Experiments find that BaSi2 (orthorhombic BaSi2 type) has a unit cell of a = 8.91 Å. Experiment gives Rb3CrF7 (P4/mbm, K3SiF7 type) a unit cell of a = 8.084 Å, c = 5.902 Å. Experiments find that Fe(NH3)6I2 (J1_1 (K2PtCl6 type)) has a unit cell of a = 10.99 Å. Experiments find that Ga (orthorhombic) has a unit cell of a = 4.53 Å. Experiment gives ErBa2Cu3O7 (orthorhombic) a unit cell of a = 3.815 Å, b = 3.885 Å, c = 11.659 Å. Experiment gives CeO2 (Fm-3m, CaF2 type) a unit cell of a = 5.395 Å. Experiment gives Er2O2SO4 (powder, orthorhombic) a unit cell of b = 3.996 Å. Experiment gives LaB6 (Pm-3m, CaB6 type, Al-flux grown, 298 K) a unit cell of a = 4.157 Å. Experiments find that Zn1.8Cd0.2SnO4 (Fd-3m, spinel) has a unit cell of a = 8.71 Å. Experiments find that PbCuP2O7 (form I, alpha-Ca2P2O7 type) has a unit cell of a = 5.384 Å, b = 8.209 Å, c = 12.559 Å. Experiment gives Bi2Sr2CuO6 (film, n=1 (2201), c-axis oriented MBE film, nominal composition, oxygen content not determined) a unit cell of c = 24.6 Å. Experiment gives Na2SO4(H2O)10 (mirabilite) a unit cell of a = 11.51 Å, b = 10.37 Å, c = 12.85 Å. Experiment gives CoAs2 (arsenopyrite, 298 K) a unit cell of c = 5.964 Å. Experiments find that LaI3 (powder, PuBr3 type) has a unit cell of a = 4.377 Å, b = 14.01 Å, c = 10.04 Å. Experiment gives Ni0.29Cd0.71 (γ1, γ-brass type, phase homogeneous at about 29-29.5 at.% Ni) a unit cell of a = 9.675 Å. Experiment gives Ni12P5 (LT, as-cast multiphase sample, 0.1-0.2 at.% Sn) a unit cell of a = 8.645 Å.